Values from experiment

formula, source, smallest direct gap [eV]
MoSe2 (bulk), experimental, 1.42
"CdSiP2 (I-42d, chalcopyrite, thermoreflectance, 293 K)", experimental, 2.65
AlAs (at the zone centre), experimental, 3.13
"Si (Fd-3m, diamond structure, at Gamma point)", experimental, 3.35
"C (Fd-3m, diamond, type IIb, optical, 133 K)", experimental, 7.12
"ZnSiP2 (I-42d, chalcopyrite, A transition, pseudodirect material)", experimental, 2.98
"Si (at k = 0, 300 K)", experimental, 3.2
"CdO (polycrystal, degenerate n-type, lower electron concentration (1-4e19 cm-3), photocurrent quantum-yield spectra)", experimental, 2.06
"BaSnO3 (onset of direct absorption, approximate, ellipsometry)", experimental, 3.5
Si (crystalline silicon), experimental, 3.4
"GaP (F-43m, zincblende, reflectance, 298 K)", experimental, 2.8
"AlP (F-43m, zincblende, excitonic gap, photoluminescence, 77 K)", experimental, 3.62
"In6Se7 (monoclinic, In6Te7 type)", experimental, 0.86
"CdO (degenerate n-type, electron density 1 to 4 x 10^19 cm-3, photoelectrochemical quantum yield)", experimental, 2.06
"C (Fd-3m, diamond, type IIb, optical, 295 K)", experimental, 7.02
"C (Fd-3m, diamond, Γ25'v to Γ15c transition)", experimental, 7.3